As measured, TlAlF4 is found to have a melting point of 586 °C. As measured, AlPO4 is found to have a melting point of 1800 °C. As measured, V3Si (melts with decomposition) is found to have a melting point of 1910 °C. As2O5 was studied experimentally, and its melting point equals 730 °C.